Laboratory data

Researchers measured Li2SO4(H2O) (298 K) and found that its heat capacity is 36.11 cal/(mol K).

When Ni (99.98% pure, 300 K) is measured, the heat capacity is 6.28 cal/(mol K).

When AuF3 (298 K) is measured, the heat capacity is 21.82 cal/(mol K).

Researchers measured Nd2(SO4)3(H2O)8 (298 K) and found that its heat capacity is 144.9 cal/(mol K).

When P (yellow, 286 to 309 K) is measured, the heat capacity is 6.12 cal/(mol K).

Researchers measured PdO (298 K) and found that its heat capacity is 7.53 cal/(mol K).

Researchers measured HBO2 (298 K) and found that its heat capacity is 13.039 cal/(mol K).

When PbS (298 K) is measured, the heat capacity is 12.3 cal/(mol K).

When AgI (298 K) is measured, the heat capacity is 12.8 cal/(mol K).

When MgSO4 (298 K) is measured, the heat capacity is 23 cal/(mol K).

Researchers measured FeSi2 (β-lebeanite, 298 K) and found that its heat capacity is 15.79 cal/(mol K).

When Zn(OH)2 (298 K) is measured, the heat capacity is 17.3 cal/(mol K).

Researchers measured Ca(PO3)2 (β, 298 K) and found that its heat capacity is 34.68 cal/(mol K).

When NaCl (mean over 0-100 C, 273 to 373 K) is measured, the heat capacity is 12.27 cal/(mol K).

When TiH1.607 (298.15 K) is measured, the heat capacity is 7.28 cal/(mol K).

Researchers measured NaBr (298 K) and found that its heat capacity is 12.5 cal/(mol K).